Values from experiment

In the laboratory, SO3 (α (ice-like), terminal oxygen, for S-O) shows a bond length of 1.4 Å.